Measured properties

PbTiO3 (P4mm, tetragonal perovskite) | measured | ferroelectric Curie temperature 763 K
K0.95Li0.05Ta0.34Nb0.66O3 (heating run) | measured | ferroelectric Curie temperature 478 K
CuCrO2 (R-3m, polycrystal, delafossite, spin-driven, onset at magnetic ordering, approximate) | measured | ferroelectric Curie temperature 24 K
KNb0.82Ta0.18O3 | measured | ferroelectric Curie temperature 591 K
MnWO4 (spin-spiral induced, upper limit of ferroelectric phase (7-12.5 K)) | measured | ferroelectric Curie temperature 12.5 K
MnWO4 (P2/c) | measured | ferroelectric Curie temperature 12.3 K
Sr0.75Ba0.25Nb2O6 | measured | ferroelectric Curie temperature 330 K
Bi2NiMnO6 (ceramic, double perovskite) | measured | ferroelectric Curie temperature 485 K
CsH2AsO4 | measured | ferroelectric Curie temperature 144 K
TbMnO3 (orthorhombic GdFeO3-type, spiral spin lock-in transition, approximate) | measured | ferroelectric Curie temperature 28 K
SrBi2Ta2O9 | measured | ferroelectric Curie temperature 570 K
Pb0.4Ba0.3Sr0.3Nb2O6 (tetragonal) | measured | ferroelectric Curie temperature 415 K
GeTe (approximate; cubic NaCl to rhombohedral transition) | measured | ferroelectric Curie temperature 650 K
Cs0.94(NH4)0.06H2PO4 | measured | ferroelectric Curie temperature 159.3 K
Ni3B7O13Cl (boracite, cubic paraelectric to orthorhombic ferroelectric) | measured | ferroelectric Curie temperature 610 K
PbTiO3 | measured | ferroelectric Curie temperature 800 K
TbMnO3 (Pnma, perovskite, improper, polarisation along c) | measured | ferroelectric Curie temperature 27 K
CdCr2S4 | measured | ferroelectric Curie temperature 135 K
KNbO3 (perovskite, cubic to first ferroelectric phase) | measured | ferroelectric Curie temperature 691 K
Sr4Bi4Ti7O24 (film, Aurivillius, relaxor behaviour) | measured | ferroelectric Curie temperature 324 K
K3Fe5F15 | measured | ferroelectric Curie temperature 490 K
K4Mn(CN)6(H2O)3 | measured | ferroelectric Curie temperature 232.8 K
CsH2PO4 | measured | ferroelectric Curie temperature 154 K
Cd0.9Zn0.1Te (zinc-blende (paraelectric phase)) | measured | ferroelectric Curie temperature 390 K
TlGaSe2 | measured | ferroelectric Curie temperature 107 K
CoCr2O4 (Fd-3m) | measured | ferroelectric Curie temperature 27 K
MnWO4 (upper limit of multiferroic phase, lower limit 7.0 K) | measured | ferroelectric Curie temperature 12.3 K
BiFeO3 | measured | ferroelectric Curie temperature 1104 K
BaTiO3 (tetragonal to paraelectric cubic transition) | measured | ferroelectric Curie temperature 395 K
Na0.48K0.52TaO3 | measured | ferroelectric Curie temperature 65 K
K3Li2Nb5O15 (K2O:Li2O:Nb2O5 = 33.4:17.8:48.8 mol%) | measured | ferroelectric Curie temperature 678 K
LiNbO3 (trigonal) | measured | ferroelectric Curie temperature 1468 K